Values from experiment

PrB4 | lab-measured | magnetic order ferromagnetic
Sr2YRuO6 (orthorhombic ordered perovskite, Type I, bulk) | lab-measured | magnetic order antiferromagnetic
Ag(SO3F)2 (at low temperatures) | lab-measured | magnetic order ferromagnetic
FePS3 (Ising-type) | lab-measured | magnetic order antiferromagnetic
CoPt (Fm-3m, fcc, atomically disordered) | lab-measured | magnetic order ferromagnetic
Y(Mn0.6Co0.4)12 (I4/mmm, non-collinear) | lab-measured | magnetic order antiferromagnetic
Fe (film, bcc, epitaxial on GaAs) | lab-measured | magnetic order ferromagnetic
Nd3Co11Ni2B2 | lab-measured | magnetic order ferromagnetic
Fe2O3 (R-3c, α, below 250 K; weakly ferromagnetic by canting above) | lab-measured | magnetic order antiferromagnetic
Ca3CoMnO6 (collinear up-up-down-down spin chains) | lab-measured | magnetic order antiferromagnetic
DyAlO3 (uniaxial) | lab-measured | magnetic order antiferromagnetic
CePt3Si (ferromagnetic ab planes stacked antiferromagnetically along c) | lab-measured | magnetic order antiferromagnetic
Rb2CuF4 (K2NiF4 type) | lab-measured | magnetic order ferromagnetic
V3Se4 (C2/m, Cr3S4 type) | lab-measured | magnetic order antiferromagnetic
CeGa2 (AlB2 type) | lab-measured | magnetic order ferromagnetic
Cr2Ge2Te6 (2D thin layers) | lab-measured | magnetic order ferromagnetic
FeBe2 | lab-measured | magnetic order ferromagnetic
Sr2CoGe2O7 | lab-measured | magnetic order antiferromagnetic
Cr0.22Sb1.78Te3 (film, 5 quintuple layers thick, on sapphire (0001), 1.5 K) | lab-measured | magnetic order ferromagnetic
Fe4(Fe(CN)6)3(H2O)14 (Prussian Blue) | lab-measured | magnetic order ferromagnetic
U2N2Sb (tetragonal) | lab-measured | magnetic order ferromagnetic
EuZn2As2 (P-3m1, polycrystal, CaAl2Si2 type) | lab-measured | magnetic order antiferromagnetic
FeTa2O6 (P42/mnm) | lab-measured | magnetic order antiferromagnetic
EuC6 (in-plane Eu spins, stage-1 graphite intercalation compound) | lab-measured | magnetic order antiferromagnetic
LiFeO2 (γ (Q_I), tetragonal, ordered) | lab-measured | magnetic order antiferromagnetic
Fe3Al (ordered intermetallic) | lab-measured | magnetic order ferromagnetic
Mn2GeS4 (Pnma, orthorhombic) | lab-measured | magnetic order antiferromagnetic
La0.2Sr0.8MnO3 (polycrystal, C-type) | lab-measured | magnetic order antiferromagnetic
YbAlO3 (orthorhombic, metastable phase) | lab-measured | magnetic order antiferromagnetic
Nd0.5Ba0.5MnO3 (cation-ordered, A-type) | lab-measured | magnetic order antiferromagnetic
EuFe2P2 (I4/mmm, ThCr2Si2 type, Eu sublattice, Fe non-magnetic) | lab-measured | magnetic order ferromagnetic
Mn (Fm-3m, γ (fcc), quenched, 298 K) | lab-measured | magnetic order antiferromagnetic